Experimental results

## La2O3 (P-3m1, A-type hexagonal, along a)
Measured results
unit cell: a = 3.945 Å

## Fe2TiO5 (pseudobrookite)
Measured results
unit cell: a = 9.797 Å, b = 9.981 Å, c = 3.73 Å

## BaS3 (P-421m)
Measured results
unit cell: a = 6.871 Å, c = 4.168 Å

## KAgO (I4/mmm)
Measured results
unit cell: a = 9.925 Å, c = 5.458 Å

## MnO2 (P42/mnm, pyrolusite (β, rutile type))
Measured results
unit cell: a = 4.39 Å, c = 2.87 Å

## Ca2Al(PO4)2OH (bearthite, monoclinic)
Measured results
unit cell: a = 7.231 Å

## CuFeS2 (I-42d, E1_1 type)
Measured results
unit cell: a = 5.27 Å, c = 10.39 Å

## GeO2 (α-quartz type, 299 K)
Measured results
unit cell: a = 4.987 Å, c = 5.652 Å

## Ta2Cd(P2O7)3
Measured results
unit cell: a = 13.094 Å, b = 8.365 Å, c = 15.796 Å

## PrCo2B2 (I4/mmm, polycrystal, body-centred tetragonal)
Measured results
unit cell: a = 3.6 Å, c = 9.946 Å

## ScRe2Si3 (orthorhombic)
Measured results
unit cell: a = 14.486 Å, b = 19.689 Å, c = 5.239 Å

## KTaO3 (perovskite, cubic or pseudocubic cell)
Measured results
unit cell: a = 3.989 Å